What is the energy gap of TiBe2? It has none, as it is a metal. BeS is an insulator with an energy gap of 5.5 eV.